compound & method & standard entropy [J/(mol K)] \\
\hline
Li2WO4 (hexagonal, 298 K) & experiment & 113 \\
MoO3 (298 K) & experiment & 78 \\
PbO (298 K) & experiment & 65 \\
GaP (cubic, 298 K) & experiment & 52 \\
HgCl2 (298 K) & experiment & 144 \\
AuCl3 (298 K) & experiment & 144 \\
CuSO4 (Pnma, chalcocyanite, 298.15 K) & experiment & 109 \\
TlCl (298 K) & experiment & 113 \\
NbN (cubic, 298 K) & experiment & 44 \\
Zr (hcp, 298 K) & experiment & 39 \\
V2O3 (298 K) & experiment & 98 \\
ZnTe (F-43m, zincblende, 298 K) & experiment & 79 \\
AlSb (F-43m, zincblende, 298 K) & experiment & 63 \\
LiNO3 (hexagonal, 298 K) & experiment & 89 \\
SiO2 (α, 298.15 K) & experiment & 41 \\
CaMgSi2O6 (C2/c, diopside, assessed for consistency with phase equilibria, 298 K) & experiment & 142 \\